Experimental results

- Li (for Li, 343 to 443 K): activation energy of diffusion (measured) 56.5 kJ/mol